Experimental results

[experimental] AlP (F-43m, powder, sphalerite, pulverized epitaxial film): unit cell = a = 5.463 Å
[experimental] EuVO3 (orthorhombic): unit cell = a = 5.362 Å, b = 5.599 Å, c = 7.651 Å
[experimental] MoC0.5B0.5 (orthorhombic): unit cell = a = 3.086 Å, b = 17.35 Å, c = 3.047 Å
[experimental] AgPt3 (Pm-3m, γ, L1_2 (AuCu3 type), composition approximate): unit cell = a = 3.88 Å